Experimental results

According to lab measurements, Na30Al30Si66O192(H2O)98 (Im-3m, ZK-5 zeolite) has a unit cell of a = 18.7 Å.
In the laboratory, EuBaSrCu3O7 shows a unit cell of a = 3.845 Å, c = 11.59 Å.
According to lab measurements, CaRuO3 has a unit cell of a = 5.356 Å, b = 5.529 Å, c = 7.66 Å.
According to lab measurements, Ti3O5 (beta, pseudobrookite type) has a unit cell of a = 3.798 Å, b = 9.846 Å, c = 9.988 Å.